{"formula": "Ba3ZnSb2O9 (ceramic, at 7.7 GHz)", "source": "measured", "static permittivity": 13}
{"formula": "Sr3ZnNb2O9 (perovskite)", "source": "measured", "static permittivity": 41}
{"formula": "Sm2O3 (film, cubic, thin film)", "source": "measured", "static permittivity": 10}
{"formula": "TiO2 (ceramic, at 6 GHz, commercial titania ceramic)", "source": "measured", "static permittivity": 96}
{"formula": "BaTiO3 (approximate, along ferroelectric axis, along c, 298 K)", "source": "measured", "static permittivity": 160}
{"formula": "InAs (at 1 MHz, 298 K)", "source": "measured", "static permittivity": 14.55}
{"formula": "Pb0.6Ca0.4Fe0.475Nb0.475Sn0.05O3 (ceramic, microwave frequency)", "source": "measured", "static permittivity": 139.4}
{"formula": "Al2O3 (ceramic, 99.6% pure alumina)", "source": "measured", "static permittivity": 10}
{"formula": "Al2O3 (at 14 GHz, 1073 K)", "source": "measured", "static permittivity": 10.41}
{"formula": "RbCl (298 K)", "source": "measured", "static permittivity": 4.92}
{"formula": "CoGa2O4 (spinel)", "source": "measured", "static permittivity": 9.2}
{"formula": "KNbO3 (orthorhombic mm2, unclamped, along x2)", "source": "measured", "static permittivity": 1000}